Laboratory data

- Ti0.9904Fe0.0096 (α^m (martensitic, hexagonal)): superconducting temperature (measured) 2.7 K
- LaIr3B2 (hP6 (CaCu5 type)): superconducting temperature (measured) 1.65 K